Reported measurements

As measured, WSi2 (tetragonal) is found to have a microindentation hardness of 1074 kgf/mm².
Pu2C3 (50-100 g load) was studied experimentally, and its microindentation hardness equals 700 kgf/mm².
TaC (cubic, typical literature value, Knoop or Vickers) was studied experimentally, and its microindentation hardness equals 1500 kgf/mm².
As measured, TiN (film, magnetron-sputtered, substrate at 600 C) is found to have a microindentation hardness of 3500 kgf/mm².
As measured, Cu (film, deposited at 180 C, 298 K) is found to have a microindentation hardness of 170 kgf/mm².
TiC (673 K) was studied experimentally, and its microindentation hardness equals 1700 kgf/mm².
Mo2NiB2 was studied experimentally, and its microindentation hardness equals 1514 kgf/mm².
As measured, AgHgAsS3 (laffittite, 25 g load, average) is found to have a microindentation hardness of 115 kgf/mm².
V63Re12Si25 (Pm-3n, Cr3Si type, solid solution saturated at 800 C) was studied experimentally, and its microindentation hardness equals 1780 kgf/mm².
As measured, CuSbS2 (chalcostibite, natural mineral, mean value) is found to have a microindentation hardness of 276 kgf/mm².
Mo3Si (100 g load) was studied experimentally, and its microindentation hardness equals 1300 kgf/mm².
As measured, Au (20 g load, 30 s dwell, 573 K) is found to have a microindentation hardness of 37.4 kgf/mm².